Experimental results

H3BO3 by measurement -> melting point 169 °C
MgCl2 by measurement -> melting point 710 °C
AuCdSb (congruent) by measurement -> melting point 513 °C
CoSb3 (Im-3, skutterudite, incongruent, peritectic decomposition) by measurement -> melting point 876 °C
GaSb by measurement -> melting point 728 °C
Lu by measurement -> melting point 1652 °C
TiCl4 (freezing point) by measurement -> melting point -22.5 °C
Na2CO3 by measurement -> melting point 851 °C
Na2SiO3 by measurement -> melting point 1087 °C
Li by measurement -> melting point 178 °C
S (monoclinic β) by measurement -> melting point 119.6 °C
ZrN by measurement -> melting point 2930 °C
TiRu (Pm-3m, CsCl type, congruent, assessed from thermal analysis) by measurement -> melting point 2130 °C
RbDy(SO4)2 (α, incongruent) by measurement -> melting point 940 °C
BaCuO2 (approximate) by measurement -> melting point 1000 °C
BeF2 by measurement -> melting point 550 °C
Rb4CdCl6 (incongruent) by measurement -> melting point 471 °C
Fe (commercial purity, approximate) by measurement -> melting point 1540 °C
MnSi by measurement -> melting point 1276 °C
SnO2 by measurement -> melting point 1900 °C
W2C (close-packed hexagonal) by measurement -> melting point 2860 °C
TiNi3 (hexagonal) by measurement -> melting point 1378 °C
NaH2PO4(H2O)2 by measurement -> melting point 40.8 °C
LiNO3 by measurement -> melting point 252 °C